formula & method & Young's modulus [GPa] \\
\hline
Sc (hexagonal) & experiment & 74 \\
Pb (approximate, sample dependent) & experiment & 16 \\
BN (cubic, 298 K) & experiment & 862 \\
MgAl2O4 (ceramic, spinel) & experiment & 277 \\
Al2O3 (hexagonal) & experiment & 410 \\
C (Fd-3m, film, diamond, polycrystalline, 1.9 um thick on silicon) & experiment & 940 \\
Cu (polycrystal, electroplated via in Si, mean grain size 2.83 um) & experiment & 117 \\
Mo (quasi-isotropic, 298 K) & experiment & 322 \\
ZnS (polycrystal, CVD, standard grade) & experiment & 75 \\
Al23O27N5 (Fd-3m, ceramic, spinel (γ-AlON), nearly pore free) & experiment & 330 \\
SiC (ceramic, mixed 4H and 6H, 1 wt% C added, 0.38 wt% O in powder, mainly 4H) & experiment & 437 \\
Hf (298 K) & experiment & 137 \\
Si3N4 (whisker, along whisker axis, 298 K) & experiment & 379 \\
Mo2B5 (R-3m, Mo2B5 type) & experiment & 672 \\
Fe0.759Ga0.241 (along [110]) & experiment & 86 \\
Cu (polycrystal, rolled and recrystallized, textured, along transverse direction) & experiment & 67 \\